Bi4Ti3O12 is a wide-gap material. Its bandgap is 3.1 eV.

$E_g$(BaTiS3) = 0.3 eV.